Experiments find that AlCl3 (under its own vapour pressure, about 2.3 atm) has a melting point of 465.7 K.
Experiments find that Ca3(PO4)2 (high-temperature (SOL-B)) has a melting point of 2003 K.